In the laboratory, Kr (at 546.1 nm, solid, solid at the triple point) shows a refractive index of 1.346.
According to lab measurements, Ca2Mg5Si8O22(OH)2 (at 589 nm, tremolite, natural mineral, least principal value) has a refractive index of 1.5987.
In the laboratory, Ge3N4 (film, sputtered film, middle of transparent range) shows a refractive index of 2.11.
In the laboratory, CsTm(SO4)2(H2O)4 (P21/c, at 435 nm, least principal value) shows a refractive index of 1.542.
According to lab measurements, NaNH4HPO4(H2O)4 (P-1, at 589 nm, greatest principal value) has a refractive index of 1.469.
According to lab measurements, CsI (long-wavelength limit, n infinity; eightfold-coordinated structure) has a refractive index of 1.743.
According to lab measurements, MgAl2O4 (at 1000 nm, spinel, 298 K) has a refractive index of 1.704.
According to lab measurements, TiO2 (P42/mnm, at 550 nm, rutile, along c) has a refractive index of 2.9529.
According to lab measurements, Ca3Si2O7(H2O)3 (at 589 nm, afwillite, middle principal value) has a refractive index of 1.6204.
In the laboratory, Al(OH)3 (at 589 nm, doyleite, least principal value) shows a refractive index of 1.545.
According to lab measurements, BeAl2O4 (at 589 nm, chrysoberyl, middle principal value) has a refractive index of 1.747.
In the laboratory, SrB4O7 (at 589 nm, middle principal value) shows a refractive index of 1.7353.